Values from experiment

Researchers measured Ga2O3 and found that its formation enthalpy is -1080 kJ/mol. Researchers measured Cs2ZrCl6 (298 K) and found that its formation enthalpy is -1992 kJ/mol. When CuO (298.15 K) is measured, the formation enthalpy is -156 kJ/mol. Researchers measured NaFeO2 (orthorhombic, 298 K) and found that its formation enthalpy is -698.3 kJ/mol. Researchers measured Ca6Al2(SO4)3(OH)12(H2O)26 (ettringite, 298 K) and found that its formation enthalpy is -17535 kJ/mol. When NaNO3 (298.15 K) is measured, the formation enthalpy is -467.58 kJ/mol. Researchers measured K2NpO4 (298.15 K) and found that its formation enthalpy is -1784.3 kJ/mol. Researchers measured PtBr2 (298 K) and found that its formation enthalpy is -65.48 kJ/mol. When NaAl2(AlSi3O10)(OH)2 (paragonite, 298 K) is measured, the formation enthalpy is -5949.3 kJ/mol. When AsI3 (298 K) is measured, the formation enthalpy is -57 kJ/mol. Researchers measured W2O5 (298 K) and found that its formation enthalpy is -1410 kJ/mol. Researchers measured Ca3Al2O6(H2O)6 (298 K) and found that its formation enthalpy is -5510.3 kJ/mol. Researchers measured SnO (298 K) and found that its formation enthalpy is -285.8 kJ/mol. Researchers measured As2S3 (orpiment, 298.15 K) and found that its formation enthalpy is -96.2 kJ/mol. When LaRh (298 K) is measured, the formation enthalpy is -113 kJ/mol. Researchers measured Na3AlF6 (α, 298 K) and found that its formation enthalpy is -3309.5 kJ/mol. When FeSiO3 is measured, the formation enthalpy is -1205 kJ/mol. When RuTe2 (Pa-3, pyrite type, 298 K) is measured, the formation enthalpy is -179 kJ/mol. Researchers measured CsMoF6 and found that its formation enthalpy is -2092 kJ/mol. When NaF (298 K) is measured, the formation enthalpy is -570.3 kJ/mol. When CaCl2 is measured, the formation enthalpy is -793 kJ/mol. When RbBr (298 K) is measured, the formation enthalpy is -394.59 kJ/mol. Researchers measured Fe2P (relative to white phosphorus, 298 K) and found that its formation enthalpy is -160.3 kJ/mol. When ZrC (298 K) is measured, the formation enthalpy is -195.9 kJ/mol. Researchers measured PdS2 (298 K) and found that its formation enthalpy is -78.211 kJ/mol. When TiB (298 K) is measured, the formation enthalpy is -160 kJ/mol. When KO3 (298 K) is measured, the formation enthalpy is -259.4 kJ/mol. Researchers measured MgAl2O4 (Fd-3m, spinel, sample prepared at 1698 K, some Mg-Al disorder, 298 K) and found that its formation enthalpy is -2299.4 kJ/mol. Researchers measured AlN and found that its formation enthalpy is -322 kJ/mol. When B2O3 (amorphous, 298 K) is measured, the formation enthalpy is -1254.5 kJ/mol. Researchers measured AsI3 (298 K) and found that its formation enthalpy is -57.32 kJ/mol. Researchers measured Mg(OH)2 (brucite, 298 K) and found that its formation enthalpy is -925.94 kJ/mol.